## BaS (at 589 nm, 298 K)
Measured results
refractive index: 2.155

## CaAl2Si2O8 (P-1, at 589 nm, anorthite, middle principal value)
Measured results
refractive index: 1.584

## Ca2B5O8(OH)2Cl (Cc, at 589 nm, hilgardite, middle principal value)
Measured results
refractive index: 1.636

## BaTiO3 (at 633 nm, cubic, paraelectric, above Tc of 120 C)
Measured results
refractive index: 2.42

## ZnSO4(H2O) (C2/c, at 589 nm, gunningite, least principal value)
Measured results
refractive index: 1.57

## Mg3Si4O10(OH)2 (talc)
Measured results
refractive index: 1.589

## GaP (at 84960 nm)
Measured results
refractive index: 3.3754

## CaC2
Measured results
refractive index: 1.75

## KCa4Si8O20(OH)(H2O)8 (at 589 nm, hydroxyapophyllite, in the basal plane)
Measured results
refractive index: 1.542

## Ba2Al4Si6O20(H2O)8 (P21212, at 589 nm, edingtonite, middle principal value)
Measured results
refractive index: 1.553

## Be (at 633 nm)
Measured results
refractive index: 3.47

## (ZrO2)1(Al2O3)0.75 (film, at 632.8 nm, sol-gel film on Si, annealed at 750 C, nominal composition from precursor ratio)
Measured results
refractive index: 1.68

## NaAl3(PO4)2(OH)4 (at 589 nm, brazilianite, single value)
Measured results
refractive index: 1.61

## CaAl2O4 (P21/c, at 589 nm, monoclinic, least principal value)
Measured results
refractive index: 1.641

## KBr (Fm-3m, at 589 nm, NaCl type, 291 K)
Measured results
refractive index: 1.559

## Fe (at 640 nm, normal incidence)
Measured results
refractive index: 3.03

## KCl (at 10000 nm)
Measured results
refractive index: 1.46

## CaZn(SiO3)2 (at 589 nm, greatest principal value)
Measured results
refractive index: 1.7

## KNO3 (Pnma, at 589 nm, orthorhombic, least principal value, 298 K)
Measured results
refractive index: 1.335

## Os (at 670.2 nm)
Measured results
refractive index: 3.79

## SiO2 (quartz, visible, in the basal plane)
Measured results
refractive index: 1.55

## HIO3 (at 450 nm, α, middle principal value)
Measured results
refractive index: 2.0184

## ZnSe (film, typical average for coatings)
Measured results
refractive index: 2.44

## TiO2 (Pbca, brookite, green light, least principal value)
Measured results
refractive index: 2.627

## MgCl2 (at 589 nm, along c)
Measured results
refractive index: 1.59

## CaF2 (polycrystal, at 589 nm, hot-pressed, 99.998% dense, 297 K)
Measured results
refractive index: 1.4338

## AlOOH (boehmite, average index)
Measured results
refractive index: 1.66

## Si (film, at 600 nm, polysilicon)
Measured results
refractive index: 4.1

## Al2O3 (film, representative value for 1-8 um)
Measured results
refractive index: 1.7

## ZnS (film, at 589 nm, approximate value)
Measured results
refractive index: 2.34

## Na2HPO4(H2O)12 (monoclinic, single listed value)
Measured results
refractive index: 1.4361

## Nd2(SO4)3(H2O)8 (at 589 nm, monoclinic, greatest principal value)
Measured results
refractive index: 1.562